Measured properties

composition, source, static permittivity
"Mg3B7O13Cl (boracite, at 500 Hz, along a)", experimental, 14